Measured properties

compound	bulk modulus (experimental) [GPa]
Co2SiO4 (Fd-3m, γ (spinel), fitted together with K' = 3.1, 298 K)	210
Mg1.86Fe0.14SiO4 (polycrystal, olivine, adiabatic)	129
BaFBr	38
CuN3	23
La2CuO4 (polycrystal, high-density powder samples, 298 K)	114
MnO (adiabatic, isotropic average, 400 K)	147
RbI (Fm-3m, rock salt, adiabatic, 298 K)	11
Al2O3 (R-3c, corundum, from high-pressure experiments)	253